Experiments find that Si ((001) face, n-type, extrapolated to ideality factor 1, laterally homogeneous, with Au, 100 to 350 K) has a Schottky barrier for electrons of 0.85 eV.
Experiments find that GaN (film, (11-20) face, 5e+17 carriers per cm³, n-type, as-deposited contact, ideality factor about 1.4, with Pd, 298 K) has a Schottky barrier for electrons of 0.78 eV.
Experiments find that Al0.25Ga0.75N (with Ni) has a Schottky barrier for electrons of 1.15 eV.
Experiment gives SiC (P63mc, film, 6H, n-type epitaxial layer, sputtered TiW (10 wt% Ti), with Ti0.3W0.7) a Schottky barrier for electrons of 1.45 eV.
Experiments find that GaP (n-type, with Au) has a Schottky barrier for electrons of 1.34 eV.
Experiment gives GaP (with Al) a Schottky barrier for electrons of 1.14 eV.
Experiments find that GaAs (n-type, with W, 300 K) has a Schottky barrier for electrons of 0.75 eV.
Experiments find that GaAs (Ti-Pt-Au MESFET gate, ideality factor 1.1, with Ti) has a Schottky barrier for electrons of 0.78 eV.